Experimental results

Measurements on Sn (polycrystal, cast sample, from threshold and peak counting rate, for Sn) yield a vacancy formation energy of 0.5 eV.

By experiment, one obtains for Fe (α) a vacancy formation energy of 1.6 eV.